Experimental results

As measured, MgCa4Al4(PO4)6(OH)4(H2O)12 (montgomeryite, monoclinic) is found to have a density of 2.53 g/cm³. KDyO2 (R-3m, powder, α-NaFeO2 type, directly measured, not X-ray density) was studied experimentally, and its density equals 5.95 g/cm³. As measured, HgCl2 (orthorhombic, specific gravity) is found to have a density of 5.44 g/cm³. As measured, Mn2Os(CN)6(H2O)8 (monoclinic, directly measured density) is found to have a density of 2.25 g/cm³. CaO (approximate, 293 K) was studied experimentally, and its density equals 3.32 g/cm³. H2Ca5(AsO4)4(H2O)4 (C2/c, sainfeldite, X-ray density from cell) was studied experimentally, and its density equals 3 g/cm³. Be3Al2Si6O18 (beryl, emerald, Cr-coloured) was studied experimentally, and its density equals 2.71 g/cm³. Cr3Si was studied experimentally, and its density equals 6.52 g/cm³. S (S12) was studied experimentally, and its density equals 2.036 g/cm³. Y (P63/mmc, hcp, 298 K) was studied experimentally, and its density equals 4.478 g/cm³. As measured, HgSe (tiemannite) is found to have a density of 8.19 g/cm³. CsTlF4 (Pca21) was studied experimentally, and its density equals 5.86 g/cm³. As measured, Ba2Al2(OH)10 (P-1, X-ray density) is found to have a density of 3.723 g/cm³. As measured, CaAl2Si2O8 (anorthite, artificial, 298 K) is found to have a density of 2.757 g/cm³. Na3Nd(PO4)2 (Pca21, orthorhombic) was studied experimentally, and its density equals 3.93 g/cm³. Bi2O3 (P21/c, α (bismite), calculated from unit cell) was studied experimentally, and its density equals 9.37 g/cm³.